{"formula": "BaTiO3 (film, 1 um thick, (100)-oriented on LaNiO3-buffered Si, broad peak)", "source": "experimental", "ferroelectric Curie temperature [°C]": 105}
{"formula": "PbTiO3 (film, polycrystalline layer)", "source": "experimental", "ferroelectric Curie temperature [°C]": 470}
{"formula": "K0.5Na0.5NbO3 (ceramic, tetragonal to cubic transition, from permittivity)", "source": "experimental", "ferroelectric Curie temperature [°C]": 411}
{"formula": "Na3Ba3WNb9O30 (tungsten-bronze type, ferroelectricity marked uncertain)", "source": "experimental", "ferroelectric Curie temperature [°C]": 460}
{"formula": "Sr0.75Ba0.25Nb2O6", "source": "experimental", "ferroelectric Curie temperature [°C]": 47}
{"formula": "(Eu0.5Tb0.5)2(MoO4)3", "source": "experimental", "ferroelectric Curie temperature [°C]": 170}
{"formula": "SrBi4Ti4O15 (Aurivillius, literature value)", "source": "experimental", "ferroelectric Curie temperature [°C]": 530}
{"formula": "Sr0.50Ba0.50Nb2O6 (tungsten bronze, approximate)", "source": "experimental", "ferroelectric Curie temperature [°C]": 130}